Experimental results

Measurements on K2TeO3 yield a melting point of 465 °C.